Experimental results

- Cs2Mg(SeO4)2(H2O)6 (at 589 nm, monoclinic Tutton's salt): birefringence (measured) 0.0058
- Al2SiO5 (at 589 nm, kyanite): birefringence (measured) 0.016
- Be3Al2Si6O18 (at 589 nm, beryl, aquamarine variety): birefringence (measured) 0.006
- SiO2 (C2/c, at 589 nm, coesite): birefringence (measured) 0.005
- NaAlSi2O6(H2O) (at 589 nm, analcite, anomalous, natural sample): birefringence (measured) 0.0003
- Ca2B(OH)4(AsO4) (at 589 nm, cahnite): birefringence (measured) 0.001
- LiB3O5: birefringence (measured) 0.04
- MnZn2SiO4(OH)2 (at 589 nm, hodgkinsonite): birefringence (measured) 0.022
- PbSiO3 (at 589 nm, alamosite): birefringence (measured) 0.021
- SnO2 (P42/mnm, at 589 nm, cassiterite): birefringence (measured) 0.1
- MnCO3 (at 589 nm, rhodochrosite): birefringence (measured) 0.22
- CdSe (at 1500 nm): birefringence (measured) 0.019